Al2O3(SO3)(H2O)9 was studied experimentally, and its refractive index equals 1.46. Al2SiO5 (at 589 nm, andalusite, natural gem, middle principal value) was studied experimentally, and its refractive index equals 1.639. As measured, CaF2 (Fm-3m, at 486.1 nm, fluorite, 293 K) is found to have a refractive index of 1.437. As measured, NiSO4(NH4)2SO4(H2O)6 (at 589 nm, monoclinic) is found to have a refractive index of 1.5007. As measured, GaAs0.375P0.625 (polycrystal, at 1030 nm, Se- or Te-doped, n~1e18 cm-3, 87 K) is found to have a refractive index of 3.2. K2(UO2)2(VO4)2(H2O)3 (at 589 nm, carnotite, greatest principal value) was studied experimentally, and its refractive index equals 1.95. Pb0.88La0.08Ti0.35Zr0.65O3 (at 550 nm, cubic, in cubic state) was studied experimentally, and its refractive index equals 2.45. As measured, CaAl2Si4O12(H2O)4 (at 589 nm, laumontite, fully hydrated natural mineral, middle principal value) is found to have a refractive index of 1.522. NiSi2 (film, at 590.4 nm, polycrystalline film) was studied experimentally, and its refractive index equals 3.117. Ca2Fe3O2(AsO4)3(H2O)2 (at 589 nm, kolfanite, middle principal value) was studied experimentally, and its refractive index equals 1.923. As measured, MgO is found to have a refractive index of 1.75. As measured, PbSe is found to have a refractive index of 4.7. As measured, NaAlSi2O6 (jadeite, natural specimen, least principal value) is found to have a refractive index of 1.655. ZnS (F-43m, at 760 nm, zincblende, natural crystal, about 0.2% FeS) was studied experimentally, and its refractive index equals 2.32. BaF2 (at 325 nm) was studied experimentally, and its refractive index equals 1.49. CaSO4 (at 589 nm, anhydrite, mineral) was studied experimentally, and its refractive index equals 1.58. NH4Cr(SO4)2(H2O)12 (Pa-3, at 589 nm) was studied experimentally, and its refractive index equals 1.4842. Sc2O3 (film, at 600 nm, polycrystalline film) was studied experimentally, and its refractive index equals 1.984. Pb5Cl(AsO3)3 (at 589 nm, finnemanite, in the basal plane) was studied experimentally, and its refractive index equals 2.295. As measured, ZnS (at 2300 nm) is found to have a refractive index of 2.26. As measured, Ca2SiB5O9(OH)5 (at 589 nm, howlite, middle principal value) is found to have a refractive index of 1.596. As measured, NH4NaHPO4(H2O)4 (at 589 nm, microcosmic salt, greatest principal value) is found to have a refractive index of 1.469. Al2O3 (R-3c, corundum (ruby), Cr-doped (ruby), along c) was studied experimentally, and its refractive index equals 1.7556. CaI2 (at 470 nm, Eu-doped) was studied experimentally, and its refractive index equals 1.8. Mn3Al2(SiO4)3 (at 589 nm, spessartine garnet) was studied experimentally, and its refractive index equals 1.8. As measured, MnSO4(H2O) (at 589 nm, szmikite) is found to have a refractive index of 1.6. CsGa(SO4)2(H2O)12 (at 718 nm, alum, relative to air, 290 to 295 K) was studied experimentally, and its refractive index equals 1.4605. CdSe (at 2360 nm, in the basal plane, 293 K) was studied experimentally, and its refractive index equals 2.46. As measured, CaSO4(H2O)2 (at 589 nm, gypsum, middle principal value, 287 K) is found to have a refractive index of 1.522. Al(OH)3 (at 589 nm, II, least principal value) was studied experimentally, and its refractive index equals 1.577. Fe2(SO4)3 (at 589 nm) was studied experimentally, and its refractive index equals 1.81. (NaAlSiO4)3CaCO3H2O (at 589 nm, cancrinite, natural, 1.77 wt% K2O, in the basal plane) was studied experimentally, and its refractive index equals 1.522.